| Compound | E_g (eV) |
|---|---|
| K6Sb12O18(SbS3)2 | 2.25 |
| NaSbSe2 | 1.3 |